When (MnO)35(MgO)22(Fe2O3)43 (nominal oxide composition, 300 K) is measured, the saturation magnetisation is 0.16 T.